Values from experiment

As measured, Si3N4 (P63, β) is found to have a unit cell of a = 7.595 Å, c = 2.902 Å.
As measured, PdTe2Cl6 (orthorhombic) is found to have a unit cell of a = 8.13 Å, b = 14.47 Å, c = 8.51 Å.